Measured properties

[experimental] CaF2 (2s, for F): core-level binding energy = 30 eV